Values from experiment

compound	saturation moment per atom (lab-measured) [μB]
Gd3Y3Fe23 (Fm-3m, powder, Th6Mn23 type, 4.2 K)	0.88
NiMn2O4 (cation distribution parameter y = 0.80)	0.094
Dy0.8Er0.2Al2 (4.2 K)	2.9
Ti2FeRh5B2 (P4/mbm, at 7 T, 5 K)	0.23
Nd1.107Fe4B4 (magnetisation in 1.8 T, 4.2 K)	0.26
MnSi1.7 (higher manganese silicide, weak itinerant magnet)	0.0044
Fe (Im-3m, bcc, derived from measured saturation induction)	2.2
FeGe (P213, film, B20, 300 nm epitaxial (111) film, field-saturated helimagnet, 10 K)	0.5